| formula | Debye temperature [K], measured |
|---|---|
| KF (measured at about half the Debye temperature) | 336 |
| Hf (calorimetric) | 215 |
| Be (P63/mmc, hcp, low-temperature limit (0 K), calorimetric) | 1470 |
| Ge | 378 |
| CsBr | 125 |
| LiF (low-temperature limit, near 0 K, calorimetric) | 732 |
| Nb0.1Mo0.9 (bcc) | 487 |
| La2Te3 (I-43d, Th3P4 type, from heat capacity at 70 K, calorimetric, 70 K) | 190 |
| Zn (from T^3 range at low temperature, calorimetric) | 327 |
| RbCdF3 (Pm-3m, perovskite (cubic), from room-temperature elastic constants, Hill average, elastic, 298 K) | 294 |
| GaP (low-temperature limit, calorimetric) | 436 |
| Te (from specific heat at T near half the Debye temperature, calorimetric) | 130 |
| Mn (α, low-temperature limit, calorimetric) | 476 |
| Dy | 157 |
| Hf (for T near half the Debye temperature, calorimetric) | 195 |
| C (Fd-3m, diamond, from low-temperature heat capacity, calorimetric) | 2230 |
| Cu40Zr60 (amorphous) | 180 |
| LiCl (Fm-3m, NaCl structure, low-temperature limit, calorimetric, 0 K) | 422 |
| Ge (diamond) | 378 |
| MnO (derived from measured elastic moduli at T, elastic, 400 K) | 527 |
| Cu (calorimetric) | 339 |
| Cr (bcc) | 460 |
| UN (Fm-3m, NaCl type, from specific heat at 1.3 to 4.6 K, calorimetric) | 324 |
| GaSb (273 K) | 240 |
| Al70.5Pd21Re6.5Mn2 (icosahedral quasicrystal, Mackay-type, calorimetric) | 440 |
| AgBr (room temperature fit, calorimetric, 298 K) | 144 |
| Cr (mostly from very low temperature heat capacity, calorimetric) | 630 |
| ScH1.99 (298 K) | 759 |
| MoB (calorimetric) | 553 |
| NaCl (chosen to fit specific heat at 100-300 K, calorimetric, 100 to 300 K) | 275 |
| Co (P63/mmc, hcp, elastic, 0 K) | 469 |
| Cd (high-temperature value, T > theta/5, calorimetric) | 165 |